Experimental results

Experiments find that Pb (for Ag) has a diffusion prefactor D0 of 0.0745 cm²/s.
Experiment gives Ni (for Cr, 1373 to 1541 K) a diffusion prefactor D0 of 1.1 cm²/s.
Experiment gives LiCoO2 (hexagonal layered, tracer diffusion, single joint fit to LixCoO2 and LixNi1/3Mn1/3Co1/3O2, x = 0.65-1, for Li) a diffusion prefactor D0 of 3.1e-05 cm²/s.
Experiments find that Fe0.3Ni0.7 (Fm-3m, gamma, chemical interdiffusion, for Ni, 1273 to 1563 K) has a diffusion prefactor D0 of 38.5 cm²/s.
Experiments find that AgBr (for Ag, 523 to 618 K) has a diffusion prefactor D0 of 57 cm²/s.
Experiment gives Zn (for Zn, along c, 513 to 691 K) a diffusion prefactor D0 of 0.13 cm²/s.
Experiment gives Zr (β, for Be) a diffusion prefactor D0 of 0.083 cm²/s.
Experiment gives Fe0.9703Mn0.0297 (polycrystal, for Mn, 983 to 1573 K) a diffusion prefactor D0 of 0.0096 cm²/s.